{"formula": "Ba0.57Na0.43B6 (cubic hexaboride)", "source": "measured", "unit cell": "a = 4.232 Å"}
{"formula": "CaSiO3 (wollastonite-1A)", "source": "measured", "unit cell": "a = 7.926 Å, b = 7.32 Å, c = 7.067 Å"}
{"formula": "MnSiO3 (rhodonite)", "source": "measured", "unit cell": "a = 9.758 Å, b = 10.499 Å, c = 12.205 Å"}
{"formula": "DyOs4P12 (Im-3, filled skutterudite)", "source": "measured", "unit cell": "a = 8.06 Å"}
{"formula": "Ca3Fe2(SiO4)3 (Ia-3d, andradite (garnet))", "source": "measured", "unit cell": "a = 12.091 Å"}
{"formula": "LuB66 (cubic)", "source": "measured", "unit cell": "a = 23.412 Å"}
{"formula": "KH2PO4 (I-42d, tetragonal, 298 K)", "source": "measured", "unit cell": "a = 7.434 Å, c = 6.945 Å"}
{"formula": "Sm3NbO7 (pyrochlore, may have defect fluorite structure; pyrochlore-cell setting)", "source": "measured", "unit cell": "a = 10.72 Å"}